Experimental results

Fe0.657Mn0.094Al0.249 (disordered, disordered alloy, for Fe) by measurement -> ordered moment 1.7 μB
Fe3Al (Fm-3m, D03, B site, for Fe, 298 K) by measurement -> ordered moment 2.14 μB
PrBa2Cu3O6.35 (Cu2 site, saturation, for Cu) by measurement -> ordered moment 0.64 μB
Fe2O3 (α, rhombohedral, for Fe) by measurement -> ordered moment 5 μB